[measured] Cu2MnAl (bcc, 300 K): saturation magnetisation = 0.7 T
[measured] Fe4.7Co70.3Si15B10 (amorphous): saturation magnetisation = 0.8 T